Experimental results

[lab-measured] W (300 K): elastic constant C12 = 204 GPa
[lab-measured] TlBr (cubic, 150 K): elastic constant C12 = 17 GPa
[lab-measured] Cu3Au (Pm-3m, L1_2, 298 K): elastic constant C12 = 135 GPa
[lab-measured] TmTe (Fm-3m): elastic constant C12 = 6 GPa
[lab-measured] Fe0.92O (wustite, 298 K): elastic constant C12 = 149 GPa
[lab-measured] Cu2O: elastic constant C12 = 105 GPa
[lab-measured] Ni (low reliability, 80 K): elastic constant C12 = 151 GPa
[lab-measured] (Fe0.76Mg0.21Ca0.03)3Al2Si3O12 (garnet): elastic constant C12 = 112 GPa
[lab-measured] ZrC0.91 (adiabatic, 298 K): elastic constant C12 = 99 GPa
[lab-measured] H2O (ice, hexagonal, 270 K): elastic constant C12 = 7 GPa
[lab-measured] Al2O3 (900 K): elastic constant C12 = 167 GPa
[lab-measured] AuCd (bcc, ordered): elastic constant C12 = 83 GPa
[lab-measured] Ta (Im-3m, bcc, 298 K): elastic constant C12 = 161 GPa
[lab-measured] Y3Al5O12 (cubic, 298 K): elastic constant C12 = 106 GPa
[lab-measured] CsAl(SO4)2(H2O)12: elastic constant C12 = 15 GPa
[lab-measured] Bi12GeO20: elastic constant C12 = 30 GPa